Some typical values of the band gap are 2.6 eV for NdSF and 2.87 eV for CdSnSCl₂.